compound, source, superconducting temperature [K]
DyMo6S8, lab-measured, 2
"Sn0.25Te0.75 (Pm-3m, simple cubic, metastable phase)", lab-measured, 1.7